When CoSb3 (Im-3, 1.2e+18 carriers per cm³, skutterudite, p-type, 298 K) is measured, the hole mobility is 2835 cm²/(V s).
Researchers measured CdS (minority carriers) and found that its hole mobility is 15 cm²/(V s).
When GaN (film, p-type, Mg-doped, annealed at 850 C, peak value, Hall, 265 K) is measured, the hole mobility is 6.7 cm²/(V s).
Researchers measured CdTe (cubic) and found that its hole mobility is 54 cm²/(V s).
Researchers measured In0.53Ga0.47As (F-43m, zinc blende, 300 K) and found that its hole mobility is 400 cm²/(V s).
When InP (Hall, 300 K) is measured, the hole mobility is 190 cm²/(V s).
When SiC (3C) is measured, the hole mobility is 45 cm²/(V s).
Researchers measured CoSb3 (5e+18 carriers per cm³, skutterudite, 298 K) and found that its hole mobility is 310 cm²/(V s).